Values from experiment

- Mn3.429Cr0.571N0.85725 (powder, perovskite type): unit cell (measured) a = 3.85 Å
- Rb3Bi (P63/mmc, Na3As type): unit cell (measured) a = 6.42 Å, c = 11.46 Å
- YbBa2Cu3O7 (ceramic, layered perovskite): unit cell (measured) a = 3.89 Å, b = 3.81 Å
- LaBi2GaSb2O11: unit cell (measured) a = 9.51 Å
- Ba0.8K0.2BiO3 (powder, orthorhombic perovskite, Ibmm, 300 K): unit cell (measured) a = 6.13 Å, b = 6.1 Å, c = 8.63 Å
- Ti2S (Ta2P type): unit cell (measured) a = 11.35 Å, b = 14.06 Å, c = 3.32 Å
- Na0.81WO3 (cubic): unit cell (measured) a = 3.85 Å
- Na8Al6Ge6O24Ge(OH)6(H2O)2 (P63, cancrinite): unit cell (measured) a = 13.02 Å
- Rb2Ga4(HPO4)(PO4)4(H2O)0.5 (monoclinic): unit cell (measured) a = 5.06 Å, b = 21.64 Å, c = 8.21 Å
- C60 (Fm-3, fcc fullerene, 300 K): unit cell (measured) a = 14.15 Å
- TiAu (AuCd type, high-temperature phase): unit cell (measured) a = 2.94 Å
- Hg3S2SiF6 (β, hexagonal): unit cell (measured) a = 6.96 Å